composition & method & density [g/cm³] \\
\hline
Bi2(SO4)3 & experiment & 5.08 \\
Cu5.976Hg0.972SiSe6 (cubic, calculated from X-ray cell) & experiment & 6.5408 \\
KAlSi3O8 (microcline, mean specific gravity of gem material) & experiment & 2.56 \\
Al2O3 (ceramic, 99.9 wt% alumina) & experiment & 3.96 \\